Some typical values of the band gap are 0.23 eV for CoSb3, 0 eV for YCo3B2, 0 eV for U2Co3Si5 and 0 eV for Co2Sc.